Ag3AsS3 (R3c, proustite) was studied experimentally, and its density equals 5.629 g/cm³. As measured, Li3Na3(AlF6)2 is found to have a density of 2.8 g/cm³. FeAs2 (Pnnm, marcasite, from X-ray cell) was studied experimentally, and its density equals 7.47 g/cm³. SiO2 (amorphous, film, LPCVD from TEOS at 700 C) was studied experimentally, and its density equals 2.2 g/cm³.